Pt0.1Ni0.9 (solid solution from solid elements, 298 K) by measurement -> formation enthalpy -2.724 kJ/mol
Nd2O3 by measurement -> formation enthalpy -1810 kJ/mol
Bi(NO3)3(H2O)5 (298.15 K) by measurement -> formation enthalpy -2005 kJ/mol
Ag9TlTe5 (298 K) by measurement -> formation enthalpy -206.9 kJ/mol
Si3N4 (P63, β) by measurement -> formation enthalpy -827.8 kJ/mol
BaO (Fm-3m, rock-salt, 298 K) by measurement -> formation enthalpy -556.6 kJ/mol
Pb(BO2)2 by measurement -> formation enthalpy -1550 kJ/mol
CaSO4 (anhydrite, 298 K) by measurement -> formation enthalpy -1435.5 kJ/mol
SrH2 by measurement -> formation enthalpy -176.6 kJ/mol
K3AlF6 (298 K) by measurement -> formation enthalpy -3326.3 kJ/mol
EuCl3 (298 K) by measurement -> formation enthalpy -936 kJ/mol
BaSO4 (barite, 298 K) by measurement -> formation enthalpy -1468.3 kJ/mol
Gd2O3 by measurement -> formation enthalpy -1817 kJ/mol
PuF3 (298 K) by measurement -> formation enthalpy -1585.7 kJ/mol
ZnFe2O4 (franklinite, 298.15 K) by measurement -> formation enthalpy -1188.1 kJ/mol
Eu2O3 (α monoclinic) by measurement -> formation enthalpy -1648 kJ/mol
Ag2Hg3GeSe6 (298 K) by measurement -> formation enthalpy -247.8 kJ/mol
ZrBr4 (298 K) by measurement -> formation enthalpy -760.3 kJ/mol
Ga2O (298.15 K) by measurement -> formation enthalpy -360 kJ/mol
BaCl2(H2O)2 (298 K) by measurement -> formation enthalpy -1462.7 kJ/mol
MgH2 (P42/mnm, rutile type, 298 K) by measurement -> formation enthalpy -74.5 kJ/mol
Ca5(PO4)3OH (hydroxyapatite, 298 K) by measurement -> formation enthalpy -6738.5 kJ/mol
SiC (298 K) by measurement -> formation enthalpy -65 kJ/mol
InS (298 K) by measurement -> formation enthalpy -133.9 kJ/mol